Laboratory data

compound	magnetic order (measured)
CeSb0.70Te0.28 (Fm-3m, rocksalt)	antiferromagnetic
KMnF3 (4.2 K)	antiferromagnetic
CrSe (P63/mmc, powder, NiAs type, non-collinear umbrella structure)	antiferromagnetic
Ho0.01Gd0.98Lu0.01 (hexagonal)	ferromagnetic
Co84.4P15.6 (amorphous)	ferromagnetic
Dy (below about 90 K; helical antiferromagnet from 90 to 180 K)	ferromagnetic
Fe2O3 (hematite, canted)	antiferromagnetic
Ca3Fe2Si3O12 (Ia-3d, andradite garnet, mutually canted sublattices)	antiferromagnetic
(Bi0.96Fe0.04)2Te3 (easy axis perpendicular to base plane)	ferromagnetic
La2CoO4 (K2NiF4 type)	antiferromagnetic
Fe(ReO4)2	ferromagnetic
HoCu3Mn4O12 (Im-3, A-site-ordered perovskite)	ferrimagnetic
Rb2Co0.65Ni0.35F4 (I4/mmm, K2NiF4 type)	antiferromagnetic
MnNb2O6 (columbite)	antiferromagnetic
NdRh4B4 (P42/nmc, CeCo4B4 type)	antiferromagnetic
Fe2.1Mn0.9Al (Fm-3m, polycrystal, L2_1, nominal composition)	ferromagnetic
Fe2O3 (α (hematite), canted spins, weak net moment)	antiferromagnetic
MnGa2O4	antiferromagnetic
Rb3Mn2Cl7 (I4/mmm, Sr3Ti2O7 type)	antiferromagnetic
LaCrO3 (orthorhombic perovskite, G-type ordering)	antiferromagnetic
PrCo2Ge2 (I4/mmm)	antiferromagnetic
La(Fe0.92Co0.08)11.83Al1.17 (Fm-3c, NaZn13 type)	ferromagnetic
Gd22Fe68.2Co9.8	ferrimagnetic
U0.3Y0.7Sb	ferromagnetic
TbN	ferromagnetic
SrCoO3	ferromagnetic
DyCrO3 (orthorhombic, canted)	antiferromagnetic
Ca2RuO4 (K2NiF4 type)	antiferromagnetic
Pr3Pd20Ge6 (Fm-3m, Cr23C6 type, Pr on 4a site, below 77 mK, for Pr)	antiferromagnetic
GeV4S8	antiferromagnetic
La0.334Sr0.666MnO3 (ceramic, low temperature; paramagnetic at high temperature)	antiferromagnetic
FeO(OH) (β (akaganeite))	antiferromagnetic